## ThRh5 (298 K)
Lab-measured results
standard entropy: 199.8 J/(mol K)

## NaClO2 (298 K)
Lab-measured results
standard entropy: 115.9 J/(mol K)